## Al (maximum over crystal directions)
Lab-measured results
shear modulus: 28.3 GPa

## Ir (polycrystal, 298 K)
Lab-measured results
shear modulus: 209 GPa

## B4C (isotropic average)
Lab-measured results
shear modulus: 171 GPa

## Ca
Lab-measured results
shear modulus: 6.9 GPa

## Tc (P63/mmc, polycrystal, hcp, 298 K)
Lab-measured results
shear modulus: 122 GPa

## Ta
Lab-measured results
shear modulus: 61.78 GPa

## Zr
Lab-measured results
shear modulus: 32.66 GPa

## TlBr (Pm-3m)
Lab-measured results
shear modulus: 8.7 GPa

## Ca5(PO4)3F (powder, apatite, natural mineral, isotropic compact, extrapolated from high pressure to full density)
Lab-measured results
shear modulus: 46.4 GPa

## Sm (α, 298 K)
Lab-measured results
shear modulus: 19.5 GPa

## SiC (ceramic, sintered, 1673 K)
Lab-measured results
shear modulus: 166 GPa

## S (orthorhombic, isotropic average, 298 K)
Lab-measured results
shear modulus: 5.3 GPa

## CaSrZnYbLi0.55Mg0.45 (amorphous)
Lab-measured results
shear modulus: 6.28 GPa

## Ta (bcc)
Lab-measured results
shear modulus: 69.2 GPa

## W
Lab-measured results
shear modulus: 175 GPa

## CoCrFeNi (polycrystal)
Lab-measured results
shear modulus: 84 GPa